| composition | unit cell, experimental |
|---|---|
| Ca(Dy0.5Nb0.5)O3 (monoclinic) | a = 4.03 Å, b = 4.03 Å, c = 4.03 Å |
| Ca4Al8Si28O72(H2O)24 (heulandite) | a = 17.71 Å, b = 17.84 Å, c = 7.46 Å |
| La0.025U0.975Be13 | a = 10.26 Å |
| MnInCrS4 (Fd-3m, spinel) | a = 10.42 Å |
| Rb3Ta5O14 (orthorhombic) | a = 7.37 Å, c = 25.38 Å |
| SrCu2(BO3)2 (I-42m, tetragonal) | a = 8.99 Å, c = 6.65 Å |
| FeS2 (Pa-3, film, pyrite, nanocrystalline, sulfurized at 350 °C) | a = 5.41 Å |
| K3Ho(SO4)3 (powder, structure type 2, monoclinic) | a = 9.24 Å, b = 14.71 Å, c = 9.02 Å |
| Rb3As (P63/mmc, Na3As type) | a = 6.06 Å, c = 10.73 Å |
| In (tetragonal) | a = 4.59 Å, c = 4.94 Å |
| MgCaSiO4 (monticellite (olivine structure)) | a = 4.82 Å, b = 11.11 Å, c = 6.38 Å |
| Fe0.64Ni0.36 | a = 3.59 Å |
| CuAl4(AsO4)2(OH)8(H2O)4 (ceruleite, triclinic) | c = 7.44 Å |
| Yb5Si3 (P63/mcm, Mn5Si3 type) | a = 8.27 Å |
| U3As4 (I-43d, Th3P4 type) | a = 8.52 Å |
| SnTe (powder) | a = 6.31 Å |